- HfC0.967 (ceramic, hot-pressed, 3% porosity, adjusted to zero porosity, 298 K): bulk modulus (measured) 241 GPa
- (Mg0.91Fe0.085)2SiO4 (olivine, adiabatic, Hill average of single-crystal constants, 298 K): bulk modulus (measured) 131.26 GPa
- Yb4Bi3 (I-43d, polycrystal, anti-Th3P4 type, Murnaghan fit, 0-100 kbar, 298 K): bulk modulus (measured) 32 GPa
- MgO (isothermal, from equation-of-state fit, 300 K): bulk modulus (measured) 160.2 GPa
- Ca3Al2Si3O12 (adiabatic, 298 K): bulk modulus (measured) 170 GPa
- KNiF3 (Pm-3m, perovskite, isothermal, 298 K): bulk modulus (measured) 83.41 GPa
- Ce (γ): bulk modulus (measured) 20.8 GPa
- Pb: bulk modulus (measured) 43.2 GPa
- FeS (FeS V (HPP), high-pressure phase, EOS fit extrapolated to 0.1 MPa, K' fixed at 4, 1000 K): bulk modulus (measured) 54.3 GPa
- BeO (P63mc, bromellite (wurtzite), isothermal, K' fixed at 4, 298 K): bulk modulus (measured) 212 GPa
- Mg2SiO4 (Pnma, olivine, 298 K): bulk modulus (measured) 128.9 GPa
- MgSiO3 (perovskite, adiabatic): bulk modulus (measured) 262 GPa